According to lab measurements, Mo (973 K) has a thermal conductivity of 113 W/(m K).